Take the band gap of Ag3CuS2 to be 1.05 eV.

The valence and conduction bands of BeS are separated by 5.5 eV.